Experimental results

## HBO2 (298 K)
Measured results
standard entropy: 38 J/(mol K)

## Pb3O2(CO3) (298 K)
Measured results
standard entropy: 272 J/(mol K)

## La2Se3 (298 K)
Measured results
standard entropy: 202 J/(mol K)

## CuInSe2 (298 K)
Measured results
standard entropy: 163 J/(mol K)

## Fe4N (298 K)
Measured results
standard entropy: 155 J/(mol K)

## CuS (298 K)
Measured results
standard entropy: 67 J/(mol K)

## ICl (298 K)
Measured results
standard entropy: 98 J/(mol K)

## K2SiO3 (298 K)
Measured results
standard entropy: 146 J/(mol K)

## SbCl3
Measured results
standard entropy: 184 J/(mol K)

## SbCl3 (298.15 K)
Measured results
standard entropy: 184 J/(mol K)

## KAl(SO4)2 (trigonal)
Measured results
standard entropy: 205 J/(mol K)

## FeTiO3 (ilmenite, 298 K)
Measured results
standard entropy: 109 J/(mol K)

## KOH (298 K)
Measured results
standard entropy: 79 J/(mol K)

## Ca2SiO4 (olivine, 298 K)
Measured results
standard entropy: 120 J/(mol K)

## Ca2SiO4 (298 K)
Measured results
standard entropy: 120 J/(mol K)

## La2(SO4)3
Measured results
standard entropy: 319 J/(mol K)

## CuGaO2 (298 K)
Measured results
standard entropy: 83 J/(mol K)

## Re2O7 (orthorhombic, 298 K)
Measured results
standard entropy: 207 J/(mol K)

## ZnBr2 (298 K)
Measured results
standard entropy: 137 J/(mol K)

## MnS (α, 298.15 K)
Measured results
standard entropy: 78 J/(mol K)

## TiB2 (298 K)
Measured results
standard entropy: 29 J/(mol K)

## CaO (298 K)
Measured results
standard entropy: 40 J/(mol K)

## K2CO3 (298 K)
Measured results
standard entropy: 156 J/(mol K)

## ZnP2 (tetragonal, 298 K)
Measured results
standard entropy: 60 J/(mol K)